{"formula": "Mg2SiO4 (Fd-3m, spinel, isotropic aggregate (VRH), 298 K)", "source": "lab-measured", "shear modulus [GPa]": 119}
{"formula": "Ge (Fd-3m)", "source": "lab-measured", "shear modulus [GPa]": 54.8}
{"formula": "Ti (polycrystal, unalloyed titanium, 298 K)", "source": "lab-measured", "shear modulus [GPa]": 39.72}
{"formula": "InAs", "source": "lab-measured", "shear modulus [GPa]": 28}
{"formula": "Mg (P63/mmc, hcp)", "source": "lab-measured", "shear modulus [GPa]": 17.6}
{"formula": "Pr", "source": "lab-measured", "shear modulus [GPa]": 13.5}
{"formula": "PbTe", "source": "lab-measured", "shear modulus [GPa]": 22.6}
{"formula": "CaMg(CO3)2 (dolomite, isotropic polycrystalline average)", "source": "lab-measured", "shear modulus [GPa]": 51.6}
{"formula": "Cu0.902Zn0.098 (α (fcc), 90-10 brass by weight, annealed, 293 K)", "source": "lab-measured", "shear modulus [GPa]": 46.5}
{"formula": "Fe (chemically pure)", "source": "lab-measured", "shear modulus [GPa]": 84}
{"formula": "Cu (polycrystal)", "source": "lab-measured", "shear modulus [GPa]": 44.8}
{"formula": "B4C (B4C type)", "source": "lab-measured", "shear modulus [GPa]": 184}
{"formula": "KBr", "source": "lab-measured", "shear modulus [GPa]": 7.2}
{"formula": "Ti2AlC0.5N0.5", "source": "lab-measured", "shear modulus [GPa]": 123}
{"formula": "Al2O3", "source": "lab-measured", "shear modulus [GPa]": 163.5}
{"formula": "Mo (Im-3m, polycrystal, bcc, 298 K)", "source": "lab-measured", "shear modulus [GPa]": 125.6}
{"formula": "Cu (sqrt(C44(C11-C12)/2) from single-crystal constants, 300 K)", "source": "lab-measured", "shear modulus [GPa]": 42.1}
{"formula": "SrO (Fm-3m, rock salt, Hill average from single-crystal constants, 300 K)", "source": "lab-measured", "shear modulus [GPa]": 58.72}
{"formula": "Fe (Im-3m, α)", "source": "lab-measured", "shear modulus [GPa]": 80.65}
{"formula": "Co2SiO4 (Pnma, olivine, isotropic average, 298 K)", "source": "lab-measured", "shear modulus [GPa]": 62}
{"formula": "UO2 (293 K)", "source": "lab-measured", "shear modulus [GPa]": 83}
{"formula": "Mo (Im-3m, bcc)", "source": "lab-measured", "shear modulus [GPa]": 119.7}
{"formula": "SnO2 (polycrystal, 293 K)", "source": "lab-measured", "shear modulus [GPa]": 98}
{"formula": "Si (derived from measured elastic constants, along [110])", "source": "lab-measured", "shear modulus [GPa]": 61.7}